[experimental] Mn (298 K): cohesive energy = 2.99 eV per atom